Measurements on Ca (provisional value, 373.2 K) yield a thermal conductivity of 1.92 W/(cm K). Measurements on Cd (273 K) yield a thermal conductivity of 1.05 W/(cm K). Measurements on ZrC (ceramic, hot-pressed, 6.13 g/cm3, 11.0 wt% C, 1523.2 K) yield a thermal conductivity of 0.368 W/(cm K). Measurements on BeO (436.1 K) yield a thermal conductivity of 1.47 W/(cm K). Measurements on W (aged filament, 1200 K) yield a thermal conductivity of 1.153 W/(cm K). Measurements on Ca0.19Ba0.81TiO3 (sample density 5.28 g/cm3, 314.2 K) yield a thermal conductivity of 0.033 W/(cm K). Measurements on Ge (p-type, acceptor concentration about 1e14 cm-3, 4 K) yield a thermal conductivity of 8 W/(cm K). Measurements on Zr (approximate value, temperature only roughly 1000 K, 1000 K) yield a thermal conductivity of 0.23 W/(cm K).